Experimental results

composition, source, transverse speed of sound [km/s]
"(ZrO2)0.88(Y2O3)0.12 (Fm-3m, fluorite, Hill average from single-crystal constants, 298 K)", lab-measured, 4
"SiO2 (quartz, BC-cut, propagation normal to the cut)", lab-measured, 5.1
Pd80P20 (amorphous), lab-measured, 1.6
(Mg0.48Fe0.52)2SiO4 (hortonolite), lab-measured, 3.8
"CdTe (F-43m, zincblende, along [100])", lab-measured, 1.9
"Mg1.7Fe0.3SiO4 (Pnma, polycrystal, olivine structure, bulk density 3.386 g/cm3)", lab-measured, 4.7
AgTlSe (along [101]), lab-measured, 1.2
"Zn (hexagonal, polarised along [010], along [100], 293 K)", lab-measured, 3
"LiIn (polarized along [1-10], along [110], 293 K)", lab-measured, 1.2
"CaMg(CO3)2 (dolomite, isotropic polycrystalline average)", lab-measured, 4
CaF2 (isotropic average), lab-measured, 3.6
LiGaO2 (along c), lab-measured, 3.3
"NH4Al(SO4)2(H2O)12 (Hill average of single-crystal constants, 298 K)", lab-measured, 2.2
"MnO (isotropic average from elastic moduli, 500 K)", lab-measured, 3.5
"TeO2 (paratellurite, along [110])", lab-measured, 0.62
"ZrSiO4 (I41/amd, zircon, polarised along [100], orthogonal axes, along [011])", lab-measured, 4.6
"Pd77.5Cu6Si16.5 (amorphous, 298 K)", lab-measured, 1.8
"KMg3AlSi3O10(OH)2 (phlogopite, displacement along [1-10]; density 2.80 g/cm3, along [110])", lab-measured, 5.1
"Na (cubic, 0 K)", lab-measured, 1.5
"Fe0.704Cr0.202Ni0.094 (fcc, faster shear mode, C44, along [110])", lab-measured, 4
"Mn2GeO4 (Pnma, polycrystal, olivine structure, bulk density 4.72 g/cm3)", lab-measured, 3.3
"TeO2 (paratellurite, along [-110])", lab-measured, 0.62
"CaWO4 (tetragonal, Hill average of measured adiabatic single-crystal elastic constants, 295 K)", lab-measured, 2.5
"NaCl (cubic, along [111], 298 K)", lab-measured, 2.8
"ZnS (sphalerite, isotropic polycrystal average)", lab-measured, 2.8
"CdF2 (Fm-3m, fluorite, Hill average of single-crystal constants, 295 K)", lab-measured, 2.3
"SnO2 (P42/mnm, rutile, Hill average from single-crystal constants, 298 K)", lab-measured, 3.8
"Mg1.76Fe0.24SiO4 (Pnma, olivine)", lab-measured, 4.8
"NaBi(MoO4)2 (scheelite type, polarised along [010], along [101])", lab-measured, 2.1
"Fe2.31Mg0.36Ca0.24Mn0.12Al2Si3O12 (Ia-3d, garnet, displacement [010], along [100])", lab-measured, 4.5
"NbO2 (tetragonal, Hill average from single-crystal constants, 296 K)", lab-measured, 4
"Cd (along c, 293 K)", lab-measured, 1.5